Measured properties

Q: What Curie-Weiss temperature has been measured for GdCo2Si2?
A: -40 K.

Q: What Curie-Weiss temperature has been measured for CrSb (hexagonal)?
A: -550 K.

Q: What Curie-Weiss temperature has been measured for PuSb (Fm-3m, NaCl type)?
A: 90 K.

Task: give the experimental result for EuCl2.
Answer: Curie-Weiss temperature -1 K

Task: give the experimental result for EuPt4Ge12 (Im-3, filled skutterudite).
Answer: Curie-Weiss temperature -11.5 K

Task: give the experimental result for Fe (β1, Curie-Weiss fit over 1047-1101 K, 1047 to 1101 K).
Answer: Curie-Weiss temperature 1047 K

Q: What Curie-Weiss temperature has been measured for CuBr2 (monoclinic)?
A: -246 K.

Q: What Curie-Weiss temperature has been measured for CsFeF3 (6H)?
A: -100 K.

Q: What Curie-Weiss temperature has been measured for Tb0.2Dy0.8Al2?
A: 75 K.

Q: What Curie-Weiss temperature has been measured for Gd2Sn2O7 (Fd-3m, pyrochlore)?
A: -6.6 K.

Q: What Curie-Weiss temperature has been measured for MnAs?
A: 310 K.

Q: What Curie-Weiss temperature has been measured for Ca2MnO3.75F0.25 (I4/mmm, K2NiF4 type)?
A: -150 K.

Q: What Curie-Weiss temperature has been measured for Cu0.886Mn0.114 (10 wt% Mn, 293 to 523 K)?
A: 93 K.

Task: give the experimental result for TbN (Fm-3m, NaCl type).
Answer: Curie-Weiss temperature 34 K

Q: What Curie-Weiss temperature has been measured for Gd0.56Nb0.44 (amorphous)?
A: 90 K.

Task: give the experimental result for Ru2CrGe (Heusler).
Answer: Curie-Weiss temperature -193 K

Task: give the experimental result for Mn0.1Ag0.9 (approximate, spin-glass alloy).
Answer: Curie-Weiss temperature 6 K

Q: What Curie-Weiss temperature has been measured for PrOs4Sb12 (Im-3, filled skutterudite)?
A: -16 K.

Q: What Curie-Weiss temperature has been measured for Mn(NH3)Cl2 (Curie-Weiss fit above 90 K)?
A: -3 K.

Q: What Curie-Weiss temperature has been measured for CrNb4S8 (P63/mmc, fit at high temperatures)?
A: -243 K.

Q: What Curie-Weiss temperature has been measured for VBr2 (P-3m1, CdI2 type)?
A: -335 K.

Task: give the experimental result for EuH2 (polycrystal).
Answer: Curie-Weiss temperature 25 K

Q: What Curie-Weiss temperature has been measured for LiCo0.5Mn1.5O4 (spinel)?
A: -240 K.

Task: give the experimental result for Li4MgReO6 (C2/m).
Answer: Curie-Weiss temperature -166 K